- SnTe (cubic, 300 K): bulk modulus (experimental) 43.5 GPa
- MgO (polycrystal, isothermal): bulk modulus (experimental) 169 GPa
- Na: bulk modulus (experimental) 6.9 GPa
- FeTiO3 (R-3, ilmenite, isothermal, K' fitted as 8): bulk modulus (experimental) 170 GPa
- Pb (0 K): bulk modulus (experimental) 48.8 GPa
- NH4ClO4 (solid, isothermal, Birch-Murnaghan fit with K' = 4, methanol-ethanol medium, 298 K): bulk modulus (experimental) 20.3 GPa
- (Mg2.79Fe0.03Ca0.19)(Mg0.38Fe0.30Al0.78Si0.52)Si3O12 (garnet, synthetic majoritic garnet, K' fixed at 4, 300 K): bulk modulus (experimental) 172 GPa
- Tb (isothermal, 298 K): bulk modulus (experimental) 39.9 GPa
- Mg2Si: bulk modulus (experimental) 57 GPa
- NaCl (average of several values, 298 K): bulk modulus (experimental) 23.85 GPa
- S (isothermal, 298 K): bulk modulus (experimental) 8.843 GPa
- Al2O3: bulk modulus (experimental) 247 GPa
- Mg3Al2Si3O12 (Ia-3d, pyrope): bulk modulus (experimental) 171 GPa
- UAs (8-coordinate, high-pressure phase): bulk modulus (experimental) 121.6 GPa
- BC2N (cubic): bulk modulus (experimental) 282 GPa
- NaI (Fm-3m, rocksalt, isothermal, from compiled compressibilities, 298 K): bulk modulus (experimental) 15.1 GPa
- LiBr (isothermal): bulk modulus (experimental) 24.3 GPa
- AlSb: bulk modulus (experimental) 59.2 GPa
- InN (P63mc, wurtzite, from measured elastic constants): bulk modulus (experimental) 139 GPa
- Bi (298 K): bulk modulus (experimental) 33 GPa
- YbS (298 K): bulk modulus (experimental) 72 GPa
- KF (from single-crystal elastic constants, 200 K): bulk modulus (experimental) 33.4 GPa
- KCl: bulk modulus (experimental) 20 GPa
- TlI: bulk modulus (experimental) 17.1 GPa
- Os (P63/mmc, hcp, annealed, 298 K): bulk modulus (experimental) 373 GPa
- MgSiO3 (Pnma, bridgmanite): bulk modulus (experimental) 253 GPa
- TlBr (from single-crystal elastic constants, 450 K): bulk modulus (experimental) 19.9 GPa
- InP (F-43m, zincblende, 298 K): bulk modulus (experimental) 76 GPa
- Mo (bcc): bulk modulus (experimental) 272 GPa
- ZnS (273 K): bulk modulus (experimental) 80.41 GPa
- Th (from single-crystal elastic constants, 300 K): bulk modulus (experimental) 57.7 GPa
- RuO2 (Pa-3, cubic Pa-3): bulk modulus (experimental) 399 GPa